Reported measurements

CaAl2Si4O12(H2O)6 (chabazite, given as specific gravity) | experimental | density 2.1 g/cm³
B (rhombohedral) | experimental | density 2.4 g/cm³
Sb (printed as specific gravity, 293 K) | experimental | density 6.7 g/cm³
InAs | experimental | density 5.665 g/cm³
Sn (448 K) | experimental | density 7.22 g/cm³
AlN (ceramic, hot isostatically pressed) | experimental | density 3.26 g/cm³
Sr0.835Mg0.67Al10.33O17 (β''-Al2O3) | experimental | density 3.469 g/cm³
In2Te3 | experimental | density 5.75 g/cm³
AgGaS2 (I-42d, tetragonal) | experimental | density 4.701 g/cm³
K2SO4 (303 K) | experimental | density 2.657 g/cm³
Mg (hcp, 99.9% Mg, 293 K) | experimental | density 1.74 g/cm³
CaSb10O10S6 (C2/c, sarabauite, directly measured, natural mineral) | experimental | density 4.8 g/cm³
CuAl6(PO4)4(OH)8(H2O)5 (turquoise) | experimental | density 2.8 g/cm³
Mg2Si | experimental | density 1.988 g/cm³
Am (hc (double hexagonal close-packed)) | experimental | density 13.67 g/cm³
YCo5 (P6/mmm, CaCu5 type) | experimental | density 7.58 g/cm³
C (diamond, approximate average value, 277 K) | experimental | density 3.5 g/cm³
Ca7(PO4)2(SiO4)2 (nagelschmidtite) | experimental | density 3.04 g/cm³
FeGe(OH)6 (tetragonal) | experimental | density 3.6 g/cm³
Zr (commercial purity, typical value, 298 K) | experimental | density 6.5 g/cm³
U2N3 (cubic) | experimental | density 11.24 g/cm³
Ni (purity >98%) | experimental | density 8.9 g/cm³
Mg1.9V3O8 (monoclinic, calculated from X-ray cell) | experimental | density 3.41 g/cm³
Nb3B4 | experimental | density 7.32 g/cm³